Measured properties

LiF | experimental | zone-centre TO phonon 307 cm⁻¹